compound	hole mobility (measured) [cm²/(V s)]
SiC (P63mc, 6H, averaged over slight anisotropy, Hall, 300 K)	55
Cu2SnS3 (1e+18 carriers per cm³, p-type)	80
B12As2 (rhombohedral)	25
Si (Fd-3m, diamond cubic, typical maximum observed, 300 K)	495
Si (p-type, majority carriers, 298 K)	400
CdS (P63mc, wurtzite)	48
Bi0.36Sb1.64Te3 (R-3m, polycrystal, melt-spun and spark plasma sintered, lowest of sample series, Hall, 298 K)	191
GaSe (P63/mmc, hexagonal, in the basal plane)	60
LaCuOSe (film, 2e+20 carriers per cm³, heavily Mg-doped, degenerate, approximate)	4
SrCu2O2 (film, p-type)	0.5
Si (film, 9.2e+14 carriers per cm³, p-type, B-doped, epitaxial on Si(100), e-beam evaporated at 800 C, high dislocation density, Hall, 298 K)	240
GaAs (p-type layer, Be-implanted 1e13 ions/cm2 at 200 keV, annealed 550 C, about 60% activated)	280